Researchers measured Si (dopant concentration below 1e15 cm-3, 298 K) and found that its electron mobility is 1400 cm²/(V s).
Researchers measured InP (F-43m, 1e+19 carriers per cm³, zincblende, approximate, doping about 1e19 cm-3, 300 K) and found that its electron mobility is 1800 cm²/(V s).
When Pb0.847Ag0.003Sn0.15Se (Fm-3m, 3.5e+19 carriers per cm³, rock-salt, n-type, Sb-doped, Ag counter-doped, Hall, 298 K) is measured, the electron mobility is 425 cm²/(V s).
Researchers measured Ga2O3 (C2/m, 2.3e+18 carriers per cm³, β, Sn-doped, n-type, Hall) and found that its electron mobility is 49.3 cm²/(V s).
When GaSb (highest measured) is measured, the electron mobility is 2500 cm²/(V s).
Researchers measured CuInSe2 (4e+17 carriers per cm³, n-type, annealed under minimum Se) and found that its electron mobility is 320 cm²/(V s).
Researchers measured PbS (purest available material, drift, 300 K) and found that its electron mobility is 800 cm²/(V s).
Researchers measured HgTe (cubic, 300 K) and found that its electron mobility is 22000 cm²/(V s).
When SiC (4H, donor density about 1e16 cm-3) is measured, the electron mobility is 800 cm²/(V s).
Researchers measured CdS (film, 3.1e+19 carriers per cm³, Cl-doped, H2-annealed 250 C 30 min, Hall, 298 K) and found that its electron mobility is 9.5 cm²/(V s).
Researchers measured Ag (Hall) and found that its electron mobility is 57 cm²/(V s).
Researchers measured C (pure material, phonon-limited, 300 K) and found that its electron mobility is 1800 cm²/(V s).
Researchers measured CdSe (semi-insulating, vapour-grown, drift, 298 K) and found that its electron mobility is 720 cm²/(V s).
Researchers measured InN (P63mc, film, 7.5e+18 carriers per cm³, wurtzite, optical mobility from plasma broadening, using calculated effective mass) and found that its electron mobility is 627 cm²/(V s).
When Si (film, n-type, donors 7.57e18 cm-3, MBE, in-plane, 295 K) is measured, the electron mobility is 120 cm²/(V s).
Researchers measured InP (film, 5e+13 carriers per cm³, n-type, undoped epitaxial layer, MOCVD, Hall, 77 K) and found that its electron mobility is 305000 cm²/(V s).
When ZnSe (zincblende and wurtzite not distinguished, 300 K) is measured, the electron mobility is 530 cm²/(V s).
Researchers measured Cd2InSbO6 (amorphous, film, 2.1e+20 carriers per cm³, sputtered in pure Ar, approximate value, Hall) and found that its electron mobility is 26 cm²/(V s).
Researchers measured AlAs (F-43m, 1e+19 carriers per cm³, zincblende, 300 K) and found that its electron mobility is 50 cm²/(V s).
Researchers measured CdGe0.13Sn0.87P2 (8e+16 carriers per cm³, 300 K) and found that its electron mobility is 1600 cm²/(V s).
Researchers measured SiC (6H, 300 K) and found that its electron mobility is 500 cm²/(V s).
When AlP (300 K) is measured, the electron mobility is 60 cm²/(V s).
Researchers measured In2O3 (film, 8.8e+20 carriers per cm³, Sn-doped, CVD, vacuum annealed at 400 C) and found that its electron mobility is 43 cm²/(V s).
When ZnTe (F-43m, zincblende) is measured, the electron mobility is 330 cm²/(V s).